Q: What diffusion coefficient has been measured for La0.2Sr0.8Co0.2Fe0.8O3 (ceramic, perovskite, chemical diffusion coefficient, oxygen-deficient (O3-delta), membrane in oxygen gradient, for O, 1223 K)?
A: 1.7e-05 cm²/s.

Q: What diffusion coefficient has been measured for GaAs (for Mg, 1173 K)?
A: 6.8e-14 cm²/s.

Q: What diffusion coefficient has been measured for Ag0.5Au0.5 (self-diffusion (tracer) coefficient in the alloy, for Ag, 1273 K)?
A: 8.2e-09 cm²/s.

Task: give the experimental result for Li13Sn5 (chemical diffusion coefficient, not self-diffusion; maximum in phase, for Li, 688 K).
Answer: diffusion coefficient 0.00076 cm²/s

Q: What diffusion coefficient has been measured for MgO (ceramic, lattice diffusion, doped 2.65 cation% Fe, pO2 1e-3 Pa, for Mg, 1623 K)?
A: 9.6e-13 cm²/s.

Task: give the experimental result for La0.4Sr0.6FeO3 (chemical diffusion, oxygen-deficient, approximate, for O, 973 K).
Answer: diffusion coefficient 2.5e-06 cm²/s

Q: What diffusion coefficient has been measured for Mn0.197Ni0.803 (intrinsic (partial) coefficient, for Mn, 1223 K)?
A: 1.04e-10 cm²/s.

Q: What diffusion coefficient has been measured for Pr (α, for Au, in the basal plane, 1053 K)?
A: 4e-06 cm²/s.